Laboratory data

When Pd (mean over 0-100 C, 273 to 373 K) is measured, the heat capacity is 26.3 J/(mol K). Researchers measured Y3Al5O12 (garnet, Nd-doped, 300 K) and found that its heat capacity is 350 J/(mol K). Researchers measured Zn (hcp) and found that its heat capacity is 25.49 J/(mol K). When Zn (mean over range, 293 to 373 K) is measured, the heat capacity is 25.4 J/(mol K). Researchers measured Ce (273 K) and found that its heat capacity is 26.6 J/(mol K). When TiO2 (polymorph not distinguished) is measured, the heat capacity is 56.7 J/(mol K). When Re (hcp, 300 K) is measured, the heat capacity is 25.3 J/(mol K). When Mn2SiO4 (tephroite, 298 K) is measured, the heat capacity is 128.74 J/(mol K). When Zr (298.15 K) is measured, the heat capacity is 25.15 J/(mol K). Researchers measured Cr3C2 (ceramic, 273 K) and found that its heat capacity is 90.5 J/(mol K). Researchers measured NpO2 (powder, 302.64 K) and found that its heat capacity is 66.03 J/(mol K). Researchers measured Sn (bct, 293 K) and found that its heat capacity is 27.3 J/(mol K). Researchers measured Mg (293 K) and found that its heat capacity is 24.77 J/(mol K). Researchers measured CuSO4(H2O)1 (mean over the temperature range, 273 to 293 K) and found that its heat capacity is 130.9 J/(mol K). Researchers measured V and found that its heat capacity is 25.4 J/(mol K). Researchers measured U (III, 298 K) and found that its heat capacity is 27.5 J/(mol K). When Pt (Fm-3m, fcc, 293 K) is measured, the heat capacity is 25.6 J/(mol K). When RuS2 (Pa-3, pyrite type, 298 K) is measured, the heat capacity is 62.2 J/(mol K). Researchers measured Tl2Se (298.15 K) and found that its heat capacity is 82.2 J/(mol K). When Au (298 K) is measured, the heat capacity is 26.7 J/(mol K). Researchers measured Dy (α hcp, 298 K) and found that its heat capacity is 27.71 J/(mol K). Researchers measured KCN (I, 298.15 K) and found that its heat capacity is 66.391 J/(mol K). Researchers measured Mn (cubic, 298 K) and found that its heat capacity is 28.1 J/(mol K). When Co(OH)2 (P-3m1, brucite type) is measured, the heat capacity is 97 J/(mol K). Researchers measured SiO2 (amorphous, source labels it c_v, 300 K) and found that its heat capacity is 44.4 J/(mol K). When Mg3Si4O10(OH)2 (talc, 298 K) is measured, the heat capacity is 351 J/(mol K). When Nb2O5 (powder, 298.15 K) is measured, the heat capacity is 131.99 J/(mol K). When Pt is measured, the heat capacity is 25.7 J/(mol K). When Rb (bcc, 300 K) is measured, the heat capacity is 31 J/(mol K). When SnO (P4/nmm, tetragonal, 298.15 K) is measured, the heat capacity is 47.8 J/(mol K). When BaF2 (298 K) is measured, the heat capacity is 71.2 J/(mol K). When Pb is measured, the heat capacity is 26.27 J/(mol K).